| composition | Poisson's ratio, lab-measured |
|---|---|
| Si (cubic) | 0.28 |
| SiO2 (quartz, -S12/S11, stress along a, contraction in basal plane, along a, 298 K) | 0.14 |
| Cu (isotropic-solid value) | 0.324 |
| SiC (ceramic, hot-pressed, 298 K) | 0.19 |